Measured properties

formula & method & thermal conductivity [W/(m K)] \\
\hline
MgO (ceramic, corrected to zero porosity, 1273 K) & experiment & 7 \\
Pt (293 K) & experiment & 72 \\
B (300 K) & experiment & 28 \\
Ba8Ga16Si30 (298 K) & experiment & 1.6 \\